Measured properties

Cr (300 K) | measured | resistivity 12 μΩ cm
TaSe2 (electrical conductivity, 298 K) | measured | resistivity 400 μΩ cm
Na (173 K) | measured | resistivity 2.4 μΩ cm
Ti (bulk metal, 293 K) | measured | resistivity 39 μΩ cm
Fe (300 K) | measured | resistivity 11 μΩ cm
Ni0.807Fe0.139Ta0.054 (Ta-Permalloy, converted from wt.%) | measured | resistivity 64 μΩ cm
Cu (printed as conductivity, 293 K) | measured | resistivity 1.8 μΩ cm
Cu (polycrystal, oxygen-free copper, half-hard temper) | measured | resistivity 1.7 μΩ cm
Pu (δ, 643 K) | measured | resistivity 100 μΩ cm
Al (Fm-3m, fcc, at 20-25 C, 298 K) | measured | resistivity 2.7 μΩ cm
Ti4O7 (electrical conductivity, high-temperature metallic phase, along b, 300 K) | measured | resistivity 667 μΩ cm
TiB2 (5 cm crystal, 39 and 59 deg to growth axis, 298 K) | measured | resistivity 6.6 μΩ cm
Ir (Fm-3m, fcc, 298 K) | measured | resistivity 4.8 μΩ cm
K3C60 (film, thick film, minimum against alkali doping, 298 K) | measured | resistivity 3100 μΩ cm
Lu (polycrystal, 298 K) | measured | resistivity 60 μΩ cm
Pd (293 K) | measured | resistivity 11 μΩ cm
Ag (99.78% purity, 293 K) | measured | resistivity 1.6 μΩ cm
Bi (298 K) | measured | resistivity 116 μΩ cm
PtSi (film, co-sputtered, annealed at ≤1000 C) | measured | resistivity 35 μΩ cm
Fe0.311Ni0.689 (30 wt% Fe, 400 K) | measured | resistivity 27 μΩ cm
Zn (hcp, 293 K) | measured | resistivity 6.3 μΩ cm
Fe0.51Ni0.49 (50% Ni, taken as weight percent) | measured | resistivity 40 μΩ cm
Cu (polycrystal, conductivity, mean value for winding wire, 293 K) | measured | resistivity 1.7 μΩ cm
HfN (Fm-3m, rock salt) | measured | resistivity 33 μΩ cm
Sm (ideal, residual resistivity subtracted, 150 K) | measured | resistivity 73 μΩ cm
Ru (ideal, residual resistivity subtracted, 273 K) | measured | resistivity 6.7 μΩ cm
Co2MnSi (full-Heusler, given as conductivity, 1000 K) | measured | resistivity 213 μΩ cm
Bi2Sr2CaCu2O8 (along b, 250 K) | measured | resistivity 290 μΩ cm
Mg (in the basal plane, 291 K) | measured | resistivity 4.5 μΩ cm
Pd (90 K) | measured | resistivity 2.1 μΩ cm
Mg (P63/mmc, hcp, in the basal plane, 293 K) | measured | resistivity 4.5 μΩ cm
TiO | measured | resistivity 170 μΩ cm